Cs₂BiAgBr₆
Bandgap: 2.19 eV

AgInSnSe₄
Bandgap: 0.94 eV